Experiments find that Sb2Te5Ge2 (incongruent, peritectic) has a melting point of 630 °C.
Experiments find that Cr3Si (Pm-3n, A15) has a melting point of 1730 °C.
Experiment gives NH4HSO4 (orthorhombic) a melting point of 146.9 °C.
Experiment gives Ca a melting point of 838 °C.
Experiment gives BaMnF4 a melting point of 750 °C.
Experiment gives H4P2O5 a melting point of 38 °C.
Experiment gives K2SO4 (trigonal) a melting point of 1069 °C.
Experiments find that Fe2Ti (P63/mmc, MgZn2 type Laves phase) has a melting point of 1427 °C.
Experiments find that Sc (rounded to nearest 10 C) has a melting point of 1540 °C.
Experiment gives Ba(OH)2 a melting point of 417 °C.
Experiments find that Ta5Si3 (approximate) has a melting point of 2499 °C.
Experiment gives Cu (fcc) a melting point of 1083 °C.
Experiment gives SrSiO3 (C2, monoclinic) a melting point of 1580 °C.
Experiments find that CuCl has a melting point of 426 °C.
Experiments find that SO2 has a melting point of -76 °C.
Experiment gives Ba2NaNb5O15 a melting point of 1450 °C.
Experiment gives Na2Nb20O51 (incongruent) a melting point of 1290 °C.
Experiments find that N2H4(H3PO4) has a melting point of 82 °C.
Experiment gives Co2As a melting point of 958 °C.
Experiment gives Nb (bcc) a melting point of 2468 °C.
Experiments find that Li2Ca (incongruent) has a melting point of 231 °C.
Experiments find that Na6SnF8 has a melting point of 279 °C.
Experiments find that Ba2B2O5 has a melting point of 1050 °C.
Experiment gives KGa2Cl7 a melting point of 128 °C.
Experiments find that CaAl12O19 (hibonite) has a melting point of 1860 °C.
Experiments find that Fe0.95O has a melting point of 1374 °C.
Experiment gives Pu2Ga15 (incongruent) a melting point of 50 °C.
Experiments find that MoI2 has a melting point of 700 °C.
Experiment gives (NPF2)3 a melting point of 28.1 °C.
Experiments find that SmBr2 (SrBr2 type) has a melting point of 669 °C.
Experiment gives WOCl4 a melting point of 204 °C.
Experiment gives UN (fcc, at nitrogen pressure of at least 0.25 MPa) a melting point of 2850 °C.